Q: What resistivity has been measured for Ti3AlCN (312 MAX phase, 300 K)?
A: 40 μΩ cm.

Task: give the experimental result for Al0.989Mg0.011 (alloy, composition converted from wt%, 100 K).
Answer: resistivity 0.958 μΩ cm

Task: give the experimental result for Li0.28Cd0.72 (printed value is electrical conductivity, 423 K).
Answer: resistivity 15.3 μΩ cm

Q: What resistivity has been measured for Fe (0.01% C)?
A: 10 μΩ cm.

Task: give the experimental result for Cu (conductivity, hard drawn, 293 K).
Answer: resistivity 1.77 μΩ cm

Task: give the experimental result for Mo (298 K).
Answer: resistivity 5.26 μΩ cm

Task: give the experimental result for Dy (298 K).
Answer: resistivity 90.9 μΩ cm

Q: What resistivity has been measured for Sb (electrical conductivity, 293 K)?
A: 38.6 μΩ cm.

Q: What resistivity has been measured for Ca (fcc)?
A: 3.43 μΩ cm.

Task: give the experimental result for Mn (α, 295 K).
Answer: resistivity 139 μΩ cm

Q: What resistivity has been measured for Fe0.935V0.065 (α, 6 wt% V)?
A: 35 μΩ cm.

Task: give the experimental result for Cu (solid at the melting point).
Answer: resistivity 10.1 μΩ cm

Task: give the experimental result for K (polycrystal, 78.2 K).
Answer: resistivity 1.38 μΩ cm

Task: give the experimental result for Fe (conductivity, between 0 and 25 C).
Answer: resistivity 9.8 μΩ cm

Task: give the experimental result for Cr (bcc).
Answer: resistivity 12.8 μΩ cm

Q: What resistivity has been measured for ThC (Fm-3m, rock salt)?
A: 25 μΩ cm.

Q: What resistivity has been measured for Cd (hexagonal, electrical conductivity, 300 K)?
A: 6.99 μΩ cm.

Task: give the experimental result for HfN (Fm-3m, NaCl type).
Answer: resistivity 32 μΩ cm

Q: What resistivity has been measured for Al (673 K)?
A: 7.3 μΩ cm.

Task: give the experimental result for RuO2 (film, epitaxial (h00) film on YSZ-buffered Si, optimized deposition, 298 K).
Answer: resistivity 37 μΩ cm

Q: What resistivity has been measured for Cu (annealed wire, 293 K)?
A: 1.724 μΩ cm.

Task: give the experimental result for Au (300 K).
Answer: resistivity 2.4 μΩ cm

Q: What resistivity has been measured for Mo (1300 K)?
A: 31 μΩ cm.

Q: What resistivity has been measured for Sn (tetragonal, mean over crystal directions, 273 K)?
A: 10.1 μΩ cm.

Q: What resistivity has been measured for Al0.9889Mg0.0111 (350 K)?
A: 3.82 μΩ cm.

Q: What resistivity has been measured for TiB2 (1.5 cm crystal, 16.5 and 90 deg to growth axis, 298 K)?
A: 6.7 μΩ cm.

Q: What resistivity has been measured for Ce (293 K)?
A: 85.4 μΩ cm.

Task: give the experimental result for NiSi (film, typical value for thermally formed silicide).
Answer: resistivity 20 μΩ cm

Q: What resistivity has been measured for Fe?
A: 9.67 μΩ cm.

Task: give the experimental result for Ni70Co30 (298 K).
Answer: resistivity 26 μΩ cm

Q: What resistivity has been measured for Fe (electrical conductivity)?
A: 9.71 μΩ cm.

Task: give the experimental result for Sb (83 K).
Answer: resistivity 10.5 μΩ cm